Laboratory data

- NiFeAlO4 (spinel, annealed sample, fields up to 9 kOe, temperatures down to 77 K): saturation moment per atom (lab-measured) 0.0914 μB
- NdFe10V2 (I4/mmm, ThMn12 type, 293 K): saturation moment per atom (lab-measured) 1.32 μB
- Ni0.68Fe2.32O4 (Fd-3m, spinel, 10 K): saturation moment per atom (lab-measured) 0.3716 μB
- MnFe2O4 (polycrystal, spinel, slowly cooled and annealed, 4.1 K): saturation moment per atom (lab-measured) 0.659 μB
- UGe2 (ZrSi2 type): saturation moment per atom (lab-measured) 0.477 μB
- HoNi4B (at 9 T): saturation moment per atom (lab-measured) 1.3 μB
- Co (from saturation magnetisation): saturation moment per atom (lab-measured) 1.7 μB
- Ba3Cu2Fe24O41 (Z-type, 0 K): saturation moment per atom (lab-measured) 0.389 μB
- SmNi2.5Fe1.5B (polycrystal, nominal composition, at 300 K, 300 K): saturation moment per atom (lab-measured) 0.33 μB
- Sr2FeMoO6 (film, pulsed laser deposited at 850 C, some antisite disorder possible): saturation moment per atom (lab-measured) 0.3 μB
- GdTiFe11 (4.2 K): saturation moment per atom (lab-measured) 0.915 μB
- Nd3Fe24.5Cr4.5 (C2/m, powder, 298 K): saturation moment per atom (lab-measured) 1.01 μB
- Li0.5FeGa1.5O4 (spinel, quenched): saturation moment per atom (lab-measured) 0.209 μB
- Ce2Ni7: saturation moment per atom (lab-measured) 0.0289 μB
- TmFe4B (P6/mmm, CeCo4B type, 4.2 K): saturation moment per atom (lab-measured) 0.193 μB
- ErCo0.66Fe1.34 (Fd-3m, MgCu2 type): saturation moment per atom (lab-measured) 1.55 μB
- Fe3O4 (film, (111)-oriented film, 300 K): saturation moment per atom (lab-measured) 0.457 μB
- MnFe2O4 (spinel, 0 K): saturation moment per atom (lab-measured) 0.643 μB
- Gd (α (hcp), easy axis 30 degrees from c, 0 K): saturation moment per atom (lab-measured) 7.63 μB
- Li0.5Fe0.5Cr2O4 (spinel, 0 K): saturation moment per atom (lab-measured) 0.0143 μB
- SmCo12B6 (R-3m, SrNi12B6 type, 77 K): saturation moment per atom (lab-measured) 0.289 μB
- Y2Co14B0.5C0.5 (at 6 T, 1.5 K): saturation moment per atom (lab-measured) 1.104 μB
- BaNi3.19Fe14.81O24.67F2.33 (P63/mmc, W, 0 K): saturation moment per atom (lab-measured) 0.7126 μB
- Cu2MnAl (Fm-3m, L2_1): saturation moment per atom (lab-measured) 1.03 μB
- La2NiMnO6 (ceramic, double perovskite, low temperature): saturation moment per atom (lab-measured) 0.496 μB
- LaBaMn2O6 (A-site ordered perovskite, tetragonal, in 5 T field): saturation moment per atom (lab-measured) 0.6 μB
- Rh2FeSn (tetragonally distorted Heusler, from low-field study): saturation moment per atom (lab-measured) 0.76 μB
- Fe3P (saturation, extrapolated): saturation moment per atom (lab-measured) 1.44 μB
- PrNi4B: saturation moment per atom (lab-measured) 0.3 μB
- Ni0.6Zn0.4Fe2O4 (Fd-3m, spinel, inversion parameter 0.3): saturation moment per atom (lab-measured) 0.729 μB
- Ni0.7Fe2.3O4 (Fd-3m, spinel, 10 K): saturation moment per atom (lab-measured) 0.3919 μB
- Co (film, fcc, 9 Å film between Cu layers, 298 K): saturation moment per atom (lab-measured) 1.78 μB